According to lab measurements, Pb23Sb23S60Cl (dadsonite, triclinic) has a unit cell of a = 8.28 Å, b = 17.39 Å, c = 19.5 Å. In the laboratory, Sr3Er2Ge3O12 (Ia-3d, garnet) shows a unit cell of a = 13.06 Å. According to lab measurements, BaMn0.33Ti0.67O3 (Pm-3m, cubic perovskite (3C), quenched from above 55 kbar and 1100 C, measured at ambient conditions) has a unit cell of a = 4.03 Å. In the laboratory, FeS2 (marcasite) shows a unit cell of a = 3.37 Å, b = 4.44 Å, c = 5.39 Å. According to lab measurements, SrPb0.42Sn2.58 (R-3m, powder, Mg3In type) has a unit cell of a = 6.96 Å, c = 33.25 Å. In the laboratory, Ti8O15 (triclinic, A-1 setting, 298 K) shows a unit cell of a = 5.53 Å, b = 7.14 Å, c = 37.61 Å. In the laboratory, MnPSe3 (R-3, 100 K) shows a unit cell of a = 6.39 Å, c = 20.02 Å. In the laboratory, BaCo1.2Ti1.2Fe9.6O19 (P63/mmc, ceramic, M-type hexaferrite, sintered with 3 wt% Bi2O3 and 1.00 wt% Nb2O5) shows a unit cell of a = 5.89 Å. According to lab measurements, Ca(Fe0.5Re0.5)O3 (orthorhombic) has a unit cell of a = 5.41 Å, b = 7.69 Å, c = 5.53 Å. In the laboratory, AlCl3 (AlCl3 type) shows a unit cell of a = 5.93 Å, b = 10.24 Å, c = 6.17 Å. According to lab measurements, Ca2SiO4 (γ, Pbnm setting) has a unit cell of a = 5.06 Å, b = 11.28 Å, c = 6.78 Å. In the laboratory, AlLi (Fd-3m, δ (B32)) shows a unit cell of a = 6.38 Å.